- Bi2O3 (P-4b2, β, 298 K): density (lab-measured) 9195 kg/m³
- CO2 (solid, 183 K): density (lab-measured) 1582 kg/m³
- ICl3 (288 K): density (lab-measured) 3117 kg/m³
- TiN (theoretical pore-free density): density (lab-measured) 5400 kg/m³
- Al2O3 (sapphire, 300 K): density (lab-measured) 3970 kg/m³
- Zr (polycrystal, 300 K): density (lab-measured) 6515 kg/m³
- Si3N4 (amorphous, film, PECVD film, 250 nm thick): density (lab-measured) 2600 kg/m³
- S (most common modification): density (lab-measured) 2070 kg/m³
- NaHSO4(H2O) (287 K): density (lab-measured) 2103 kg/m³
- Li4SiO4 (theoretical density, 298 K): density (lab-measured) 2350 kg/m³
- SiO2 (amorphous, 10 um silica fibre): density (lab-measured) 2200 kg/m³
- HfB2 (P6/mmm, AlB2 type): density (lab-measured) 11190 kg/m³
- Cu0.58Ni0.42 (273 K): density (lab-measured) 8922 kg/m³
- Ta (800 K): density (lab-measured) 16270 kg/m³
- As2O3 (monoclinic (claudetite I)): density (lab-measured) 4230 kg/m³
- SiO2 (amorphous, silica glass fiber): density (lab-measured) 2200 kg/m³
- TiO2 (P42/mnm, rutile, theoretical (X-ray) density): density (lab-measured) 4250 kg/m³
- Al6Si2O13 (3/2 mullite, bulk density): density (lab-measured) 3200 kg/m³
- Fe (273 K): density (lab-measured) 7864 kg/m³
- Mg3.5Al9Si1.5O20 (P21/c, sapphirine): density (lab-measured) 3490 kg/m³
- Ni (293 K): density (lab-measured) 8906 kg/m³
- Pt (293 K): density (lab-measured) 21450 kg/m³
- ZrC (cubic): density (lab-measured) 6660 kg/m³
- Bi46Fe2O72 (I23): density (lab-measured) 9290 kg/m³
- Rh (1600 K): density (lab-measured) 11880 kg/m³
- MnF2 (tetragonal, 298 K): density (lab-measured) 3980 kg/m³
- Al2O3 (alpha (corundum), theoretical X-ray density): density (lab-measured) 3986 kg/m³
- H2Ta2O6(H2O) (Fd-3m, cubic): density (lab-measured) 5380 kg/m³
- H2PtCl6(H2O)6 (298 K): density (lab-measured) 2431 kg/m³
- Sr0.52Ba0.48Nb2O6 (300 K): density (lab-measured) 5330 kg/m³
- Mo (Im-3m, bcc, 293 K): density (lab-measured) 10220 kg/m³
- W (annealed): density (lab-measured) 19254 kg/m³